LiH (Fm-3m, rock-salt, natural lithium, 473 K) was studied experimentally, and its unit cell equals a = 4.116 Å.
As measured, K3InP3O9N (cubic) is found to have a unit cell of a = 9.99 Å.
As measured, NiFeSb (F-43m, C1_b half-Heusler, 298 K) is found to have a unit cell of a = 5.72 Å.
As measured, Zr(SO4)2 (α) is found to have a unit cell of a = 8.61 Å, b = 5.445 Å, c = 10.89 Å.
As measured, PbBi5FeTi4O18 (orthorhombic) is found to have a unit cell of a = 5.45 Å, b = 5.46 Å, c = 50.11 Å.
As measured, (NH4)4HP3O10 is found to have a unit cell of a = 14.24 Å, b = 7.47 Å, c = 12.59 Å.
As measured, SrPt0.70As0.90 (P-6m2, ordered AlB2 type) is found to have a unit cell of a = 4.262 Å, c = 4.428 Å.
As measured, MnO2 (β, pyrolusite) is found to have a unit cell of a = 4.398 Å.
(NH4)2SiF6 (P-3m1, β) was studied experimentally, and its unit cell equals a = 5.784 Å, c = 4.796 Å.
PrGa2 (P6/mmm, C32) was studied experimentally, and its unit cell equals a = 4.282 Å, c = 4.29 Å.
K3Pd(SO3)2HCl2 (orthorhombic) was studied experimentally, and its unit cell equals a = 15.083 Å, b = 10.391 Å, c = 7.002 Å.
Li2SiO3 was studied experimentally, and its unit cell equals a = 9.38 Å, b = 5.4 Å, c = 4.68 Å.
As measured, SrFe12O19 (P63/mmc, magnetoplumbite, along c, 298 K) is found to have a unit cell of c = 23.031 Å.
As measured, KAl2(AlSi3O10)(OH)2 (muscovite-3T) is found to have a unit cell of a = 5.196 Å, c = 29.97 Å.
K2TiF6 (cubic, high-temperature phase, formed at 300-350 C) was studied experimentally, and its unit cell equals a = 8.32 Å.
As measured, Nb0.536Zr0.382Ta0.082 (bcc, homogenized) is found to have a unit cell of a = 3.398 Å.